Laboratory data

Q: What density has been measured for Ir3Si4 (Pnma, powder, Rh3Si4 type)?
A: 11.36 g/cm³.

Task: give the experimental result for AuAgTe4 (P2/c, sylvanite).
Answer: density 8.16 g/cm³

Q: What density has been measured for LiFe(PO4)(OH) (tavorite, calculated from X-ray cell)?
A: 3.33 g/cm³.

Task: give the experimental result for Sr10(PO4)5.5(BO4)0.5(BO2) (trigonal, calculated from X-ray cell).
Answer: density 4.043 g/cm³

Task: give the experimental result for Cu2V2O7 (Fdd2, α).
Answer: density 3.969 g/cm³

Q: What density has been measured for C (graphite, X-ray density)?
A: 2.25 g/cm³.

Q: What density has been measured for Cu (oxygen-free copper)?
A: 8.96 g/cm³.

Q: What density has been measured for RbOH (298 K)?
A: 3.2 g/cm³.

Task: give the experimental result for Rb (Im-3m, bcc).
Answer: density 1.5348 g/cm³

Task: give the experimental result for Mo0.66Re0.34 (50 wt% Re alloy).
Answer: density 13.7 g/cm³

Q: What density has been measured for U2AlCu9 (P63/mmc, MgZn2 type)?
A: 9.02 g/cm³.

Q: What density has been measured for SiO2 (alpha quartz)?
A: 2.65 g/cm³.

Task: give the experimental result for NH4ClO4 (solid, given as specific gravity).
Answer: density 1.95 g/cm³

Q: What density has been measured for PdP2S7 (amorphous)?
A: 2.9 g/cm³.

Q: What density has been measured for YN (theoretical density, cubic)?
A: 5.9 g/cm³.

Q: What density has been measured for Ce2(MoO4)3?
A: 4.83 g/cm³.

Q: What density has been measured for SiO2 (quartz, whisker, 298 K)?
A: 2.65 g/cm³.

Task: give the experimental result for Pb21Sb23S55Cl (dadsonite, measured directly).
Answer: density 5.68 g/cm³

Q: What density has been measured for KH2PO4 (tetragonal)?
A: 2.3 g/cm³.

Task: give the experimental result for Y3Co0.5SnS7 (hexagonal, calculated from X-ray cell).
Answer: density 4.292 g/cm³

Task: give the experimental result for La0.8Rh4P12 (Im-3, filled skutterudite).
Answer: density 5.59 g/cm³

Task: give the experimental result for NaNO2.
Answer: density 2.17 g/cm³

Q: What density has been measured for B2O3 (amorphous, ambient conditions)?
A: 1.8 g/cm³.

Task: give the experimental result for TeO2 (Pbca, tellurite, 298 K).
Answer: density 5.7514 g/cm³